Measurements on ThO2 (film, at 600 nm) yield a refractive index of 1.8.